Values from experiment

Measurements on MnSeO3(H2O)2 (P21/c, monoclinic) yield a density of 3.12 g/cm³.
Measurements on Zn4(Si2O7)(OH)2(H2O) (hemimorphite) yield a density of 3.5 g/cm³.
By experiment, one obtains for Ca3(SO4)(CO3)Mn(OH)6(H2O)12 (P63, jouravskite, measured specific gravity) a density of 1.95 g/cm³.
Measurements on CO (α, 21 K) yield a density of 1.028 g/cm³.
Measurements on CaSO4 (Cmcm, anhydrite) yield a density of 2.93 g/cm³.
By experiment, one obtains for (NH4)2HPO4 (monoclinic) a density of 1.62 g/cm³.
By experiment, one obtains for NaMgF3 (Pnma, neighborite, perovskite type (Pcmn), 291 K) a density of 3.058 g/cm³.
By experiment, one obtains for Re5Si3 a density of 15.433 g/cm³.
By experiment, one obtains for Mg3P2 a density of 2.055 g/cm³.
Measurements on TaBe12 (tetragonal, theoretical density) yield a density of 4.18 g/cm³.
By experiment, one obtains for KAl2BSi3O10(OH)2 (boromuscovite, measured specific gravity, natural, mixed 1M and 2M1 polytypes) a density of 2.81 g/cm³.
Measurements on Cu (polycrystal, commercial M4 grade) yield a density of 8.89 g/cm³.
By experiment, one obtains for BaSO4 (barite, natural, specific gravity) a density of 4.45 g/cm³.
By experiment, one obtains for Cs8(UO2)4(WO4)4(WO5)2 (P21/c, monoclinic, directly measured density) a density of 6.079 g/cm³.
Measurements on Pd3As (I-4, Fe3P type) yield a density of 10.88 g/cm³.
By experiment, one obtains for HgSe (tiemannite) a density of 8.2 g/cm³.